Experimental results

compound	transition pressure (experimental) [GPa]
MgSO4(H2O)7 (second of three transitions, 298 K)	1.6
MnO (Fm-3m, B1, to unidentified high-pressure phase, possibly B2-related; shock-heated to about 1000 C)	90
NaClO3 (between phases III and IV, 408 K)	3.5206
O (solid, to metallic state)	95
Fe2SiO4 (olivine, to spinel structure, at 650 °C, 923 K)	5.2
Tm (hR3 (Sm type), to hP4 (La type), 298 K)	30
FeSiO3 (P21/c, polycrystal, clinoferrosilite P21/c, to C2/c structure, approximate, on compression, 298 K)	1.85
Se (Se-IV, to Se-V (beta-Po type))	60
Ce (303 K)	0.7453
CaCO3 (R-3c, calcite (CaCO3-I), to monoclinic CaCO3-II, on compression, 298 K)	1.7
Si (Si-VI, to hcp Si-VII)	41.8
H2O (ice II, to ice V, increasing pressure, 233 K)	0.42